Experimental results

LuRh1.2Sn4 (film, sputtered, annealed at 800 °C, RRR 34) by measurement -> superconducting temperature 3.96 K
BMo2 (I4/mcm, C16) by measurement -> superconducting temperature 4.74 K
Ti0.506Zr0.494 (P63/mmc, α (equilibrium hcp), annealed) by measurement -> superconducting temperature 1.08 K
Re0.5W0.5 (D8) by measurement -> superconducting temperature 5.12 K
Au2Bi (Fd-3m, C15 (Cu2Mg type)) by measurement -> superconducting temperature 1.8 K
Rh4Sc5Si10 (Sc5Co4Si10 type) by measurement -> superconducting temperature 8.54 K
RuSr2Gd1.4Ce0.6Cu2O10 (Ru-1222, annealed under 300 atm oxygen at 600 C; oxygen content nominal) by measurement -> superconducting temperature 43 K
YBa2Cu3O6.7 (plateau value) by measurement -> superconducting temperature 60 K
Ba0.6K0.4Fe2As2 (powder) by measurement -> superconducting temperature 38.5 K
Ba0.08Sr0.92TiO3 (reduced, n-type; approximate value) by measurement -> superconducting temperature 0.45 K
BaPb0.75Bi0.25O3 (perovskite, approximate) by measurement -> superconducting temperature 13 K
ThTc2 (P63/mmc, C-14) by measurement -> superconducting temperature 5.3 K